Experimental results

Measurements on AlN yield a Young's modulus of 380 GPa. By experiment, one obtains for W (bcc) a Young's modulus of 387 GPa. Measurements on Ti (α (hcp)) yield a Young's modulus of 108 GPa. Measurements on GeO2 (P42/mnm, tetragonal, isotropic average) yield a Young's modulus of 378 GPa. Measurements on Pb(Mg0.1933Nb0.3867Ti0.42)O3 (1/s11 at constant field, perpendicular to poling axis) yield a Young's modulus of 106 GPa. By experiment, one obtains for Mo a Young's modulus of 332 GPa. By experiment, one obtains for C (monolayer, graphene, suspended, in the basal plane) a Young's modulus of 1000 GPa. Measurements on Al2O3 (polycrystal, continuous FP fibre) yield a Young's modulus of 377 GPa. Measurements on Al88Y2Ni10 (amorphous) yield a Young's modulus of 71 GPa. Measurements on Nd (low reliability) yield a Young's modulus of 37.9 GPa. Measurements on Zr (300 K) yield a Young's modulus of 94.176 GPa. By experiment, one obtains for (Y2O3)0.995(ThO2)0.005 (ceramic, Y2O3 doped with 0.5 mol% ThO2) a Young's modulus of 174.07 GPa.